compound & method & density [g/cm³] \\
\hline
ZrH1.94 & experiment & 5.64 \\
ScBr3 (293 K) & experiment & 3.91 \\
USi2 (P6/mmm, β, C32 type, from lattice constants) & experiment & 9.3 \\
NaCu2(SO4)2(OH)(H2O) (natrochalcite, calculated from X-ray cell) & experiment & 3.487 \\